Experimental results

[lab-measured] Ti0.5NbMoTaW: unit cell = a = 3.234 Å
[lab-measured] Co0.1Cd0.9Ga2O4 (Fd-3m, spinel): unit cell = a = 8.581 Å
[lab-measured] Ba3ZnNb2O9 (ceramic, disordered cubic perovskite, prepared at high temperature, B-site disordered): unit cell = a = 4.09 Å
[lab-measured] Ba4Zr3S10 (orthorhombic): unit cell = a = 7.031 Å